composition	effective paramagnetic moment (lab-measured) [μB]
UBe13 (Fm-3c, polycrystal, NaZn13 type, Curie-Weiss fit below 200 K, for U)	3.16
Tm3Ni7B2 (P63/mmc, for Tm)	7.43
Tb (P63/mmc, α, for Tb, 298 K)	9.77
PrO2 (for Pr)	2.48